Laboratory data

Measurements on Ba3BP3O12 (orthorhombic, calculated from X-ray cell) yield a density of 4.2 g/cm³. Measurements on Pb5As8S17 (liveingite, printed as specific gravity) yield a density of 5.3 g/cm³.